{"formula": "As10Ge30S60 (amorphous, film, at 1550 nm, as-deposited, normal-incidence evaporation)", "source": "measured", "refractive index": 2.3}
{"formula": "Pb2SO5 (C2/m, at 589 nm, lanarkite, least principal value)", "source": "measured", "refractive index": 1.9}
{"formula": "Ga (film, at 580 nm, thin solid film)", "source": "measured", "refractive index": 1.6}
{"formula": "KAlSi3O8 (at 589 nm, microcline (triclinic, ordered), greatest principal value)", "source": "measured", "refractive index": 1.5}
{"formula": "NaCN (at 590 nm)", "source": "measured", "refractive index": 1.4}
{"formula": "FeSiO3 (Pbca, at 589 nm, orthopyroxene, least principal value)", "source": "measured", "refractive index": 1.8}
{"formula": "Ce(NO3)4(H2O)5 (at 589 nm, middle principal value)", "source": "measured", "refractive index": 1.6}
{"formula": "Fe2S4O15(H2O)9 (at 589 nm, rhomboclase, least principal value)", "source": "measured", "refractive index": 1.5}
{"formula": "Ag (at 316 nm, polished)", "source": "measured", "refractive index": 1.1}
{"formula": "MgF2 (at 121.6 nm)", "source": "measured", "refractive index": 1.7}
{"formula": "Cu3(IO3)6(H2O)2 (at 589 nm, bellingerite, greatest principal value)", "source": "measured", "refractive index": 2}
{"formula": "CaSO4(H2O)2 (at 535 nm, gypsum, greatest principal value, 378 K)", "source": "measured", "refractive index": 1.5}
{"formula": "Ba(UO2)4(PO4)2(OH)4(H2O)8 (at 589 nm, bergenite, least principal value)", "source": "measured", "refractive index": 1.7}
{"formula": "Ca3SiO5 (alite, clinker mineral, least principal value)", "source": "measured", "refractive index": 1.7}
{"formula": "SiO2 (amorphous, at 404.66 nm, fused silica, 1101 K)", "source": "measured", "refractive index": 1.5}
{"formula": "SbSI (least principal value)", "source": "measured", "refractive index": 2.7}
{"formula": "As40S15Se45 (amorphous, film, at 632.8 nm, before light exposure)", "source": "measured", "refractive index": 2.8}
{"formula": "Be3Al2(SiO3)6 (at 589 nm, beryl (emerald), in the basal plane)", "source": "measured", "refractive index": 1.6}
{"formula": "Na0.8Ca0.2Al1.2Si2.8O8 (at 589 nm, plagioclase (oligoclase), middle principal value)", "source": "measured", "refractive index": 1.5}
{"formula": "AlO(OH) (at 589 nm, diaspore, natural ore specimen, optical constants reported as atypical, greatest principal value)", "source": "measured", "refractive index": 1.7}
{"formula": "LiNbO3 (at 3391.3 nm, grown from congruent melt, Li/Nb = 0.946, in the basal plane, 293 K)", "source": "measured", "refractive index": 2.1}
{"formula": "Au (at 1000 nm, 298 K)", "source": "measured", "refractive index": 0.099}
{"formula": "Na6(PO4)2(H2O)1 (at 589 nm, in the basal plane)", "source": "measured", "refractive index": 1.5}
{"formula": "MgF2 (film, approximate, visible range)", "source": "measured", "refractive index": 1.4}